Laboratory data

ZrSiO4 (tetragonal, 273 to 1473 K) | experimental | linear thermal expansion coefficient 5.5 10⁻⁶/K
Fe2O3 (R-3c, hematite (α), corundum type, along c, 296 to 673 K) | experimental | linear thermal expansion coefficient 8 10⁻⁶/K